Measured properties

NiSeO3(H2O)2 (derived from formation enthalpy and Gibbs energy, 298 K) by measurement -> standard entropy 196.27 J/(mol K)
WO2 (298 K) by measurement -> standard entropy 51 J/(mol K)
KCaCl3 (orthorhombic, 298 K) by measurement -> standard entropy 196.6 J/(mol K)
Ca (fcc, 298 K) by measurement -> standard entropy 41.4 J/(mol K)
Fe2(SO4)3 (298 K) by measurement -> standard entropy 307.5 J/(mol K)
Cs2O (298.15 K) by measurement -> standard entropy 146.87 J/(mol K)
NaClO4 (rhombic, 298 K) by measurement -> standard entropy 142 J/(mol K)
CeO2 (cubic, 298 K) by measurement -> standard entropy 62.3 J/(mol K)
PtS2 (298 K) by measurement -> standard entropy 74.68 J/(mol K)
Ca2SiO4 (gamma) by measurement -> standard entropy 120.79 J/(mol K)
MgSeO4(H2O)6 (derived from Gibbs energy and enthalpy, 298.15 K) by measurement -> standard entropy 351.14 J/(mol K)
Ag2S (β) by measurement -> standard entropy 150.7 J/(mol K)
Fe4N (298 K) by measurement -> standard entropy 155.6 J/(mol K)
WSe2 (powder, heat capacity extrapolated from 60 K to 0 K, uncertain, 298.15 K) by measurement -> standard entropy 89.9 J/(mol K)
NaAlSi3O8 (298 K) by measurement -> standard entropy 207.4 J/(mol K)
SiC (α (hexagonal), 298 K) by measurement -> standard entropy 16.48 J/(mol K)